Q: What formation enthalpy has been measured for MgAl2O4 (Fd-3m, spinel, assessed for consistency with phase equilibria, 298 K)?
A: -2300.3 kJ/mol.

Task: give the experimental result for RbI3 (orthorhombic).
Answer: formation enthalpy -345 kJ/mol